Task: give the experimental result for Na2Sr2Al2(PO4)F9 (bøggildite, monoclinic).
Answer: density 3.692 g/cm³

Task: give the experimental result for Mg2SiO4 (forsterite, synthetic, grown from boric acid flux).
Answer: density 3.27 g/cm³

Q: What density has been measured for CaFeSi2O6 (hedenbergite, monoclinic)?
A: 3.62 g/cm³.

Task: give the experimental result for Ca(NH4)2(PO3OH)2(H2O) (mundrabillaite, measured specific gravity).
Answer: density 2.05 g/cm³

Task: give the experimental result for PbTiO3 (tetragonal).
Answer: density 7.9 g/cm³

Q: What density has been measured for MgHPO4(H2O)7 (C2/c, phosphorroesslerite, calculated from measured cell)?
A: 1.717 g/cm³.

Task: give the experimental result for SnO2 (P42/mnm, cassiterite, X-ray density).
Answer: density 6.992 g/cm³

Q: What density has been measured for RbIO4?
A: 3.92 g/cm³.

Q: What density has been measured for Ni (polycrystal, commercial purity, 99.6% Ni, wrought, 298 K)?
A: 8.89 g/cm³.

Task: give the experimental result for CaCO3 (P63/mmc, vaterite).
Answer: density 2.659 g/cm³

Q: What density has been measured for ZrB12?
A: 3.63 g/cm³.

Task: give the experimental result for Ca2SnAl2Si6O18(OH)2(H2O)2 (eakerite).
Answer: density 2.93 g/cm³